## OV3Zr3
Lab-measured results
superconducting temperature: 7.5 K

## Nb0.5V1.5Zr (P63/mmc, hP12 (MgZn2 type))
Lab-measured results
superconducting temperature: 4.3 K

## Bi2Sr2CaCu2O8 (film, 2212, zero resistance, annealed 880 C 3 h, minor 2223 phase)
Lab-measured results
superconducting temperature: 80 K

## NbN (Fm-3m, NaCl structure)
Lab-measured results
superconducting temperature: 17 K

## Th7Fe3 (P63mc)
Lab-measured results
superconducting temperature: 2 K

## Tc0.97Nb0.03 (approximate value)
Lab-measured results
superconducting temperature: 12 K

## BCMo2 (orthorhombic)
Lab-measured results
superconducting temperature: 5.4 K

## La0.992Gd0.008
Lab-measured results
superconducting temperature: 1.5 K

## K1.5Rb1.5C60
Lab-measured results
superconducting temperature: 22 K

## PrFeAsO0.85F0.15 (P4/nmm, ZrCuSiAs type)
Lab-measured results
superconducting temperature: 47 K

## CaC6 (bulk graphite intercalation compound)
Lab-measured results
superconducting temperature: 12 K

## Nb0.6724H0.3276 (α-bcc, cooled from 800 C)
Lab-measured results
superconducting temperature: 7.3 K

## MoN0.65 (film, hexagonal, onset, on MgO)
Lab-measured results
superconducting temperature: 6.3 K

## K3C60 (fcc)
Lab-measured results
superconducting temperature: 20 K

## AsHfOs (P-62m, C22 (Fe2P type))
Lab-measured results
superconducting temperature: 3.2 K

## BiSr0.8Ca0.76Cu1.2O4.5 (ceramic, Bi-2212, double CuO2 layer, phase in multiphase sintered specimen, EPMA composition)
Lab-measured results
superconducting temperature: 80 K

## Nb0.929Ga0.071 (polycrystal, Nb-base solid solution, drawn wire, 5.4 wt.% Ga)
Lab-measured results
superconducting temperature: 7 K

## LaIn3 (Pm-3m, L1_2)
Lab-measured results
superconducting temperature: 0.71 K

## Tl2Ba2Ca0.75Y0.25Cu1.96Co0.04O8 (ceramic, Tl-2212, nominal cations)
Lab-measured results
superconducting temperature: 38 K

## Ce3PtIn11 (at ambient pressure, within antiferromagnetic state)
Lab-measured results
superconducting temperature: 0.32 K

## Bi2Sr2Ca0.8Y0.2Cu2O8
Lab-measured results
superconducting temperature: 85 K

## V3Sn (Pm-3n, Cr3Si type)
Lab-measured results
superconducting temperature: 3.7 K

## Zn (film, 3000 A thick film)
Lab-measured results
superconducting temperature: 1.5 K

## LaRu4P12 (Im-3, filled skutterudite, Sn flux grown)
Lab-measured results
superconducting temperature: 7.2 K

## Ti0.6Nb0.4 (nominal composition)
Lab-measured results
superconducting temperature: 8.8 K

## Nd1.85Ce0.15CuO4 (ceramic, prepared in reduced atmosphere)
Lab-measured results
superconducting temperature: 20 K

## FeSe (bulk)
Lab-measured results
superconducting temperature: 8 K

## Tl2Ba2Ca2Cu3O10 (film, 2223, zero-resistance temperature, thin film)
Lab-measured results
superconducting temperature: 117 K

## YBa2Cu3O7 (ceramic, onset, after fast-neutron irradiation to 8.7e17 n/cm2)
Lab-measured results
superconducting temperature: 91 K

## HoMo6S8 (Chevrel phase, re-entrant, upper transition; normal again below 0.7 K)
Lab-measured results
superconducting temperature: 1.8 K

## PtTe (orthorhombic)
Lab-measured results
superconducting temperature: 0.59 K

## EuFe2(As0.7P0.3)2
Lab-measured results
superconducting temperature: 27 K